Reported measurements

Eu2O2SO4 (powder, orthorhombic) was studied experimentally, and its unit cell equals a = 4.195 Å.
As measured, FeO(OH) (akaganeite (β)) is found to have a unit cell of a = 10.53 Å.
As measured, Te5O4F22 (I41/a) is found to have a unit cell of a = 9.816 Å, c = 20.341 Å.
Bi2Sr2Ca3Cu4O12 (film, 2234, as-grown MBE film, 2234-like, nominal composition) was studied experimentally, and its unit cell equals c = 43.8 Å.